Measured properties

SiO2 (β-quartz, 885 K) by measurement -> piezoelectric coefficient e14 -0.067 C/m²
InAs (cubic, magnitude only) by measurement -> piezoelectric coefficient e14 0.045 C/m²
SiO2 (α-quartz, left-handed quartz) by measurement -> piezoelectric coefficient e14 -0.041 C/m²
SiO2 (α-quartz) by measurement -> piezoelectric coefficient e14 0.04 C/m²